Mo0.1Ti0.9 (polycrystal, for U, 1173 to 1673 K) by measurement -> diffusion prefactor D0 1.45 cm²/s
Ta (bcc, high-temperature Arrhenius regime, for D) by measurement -> diffusion prefactor D0 0.00046 cm²/s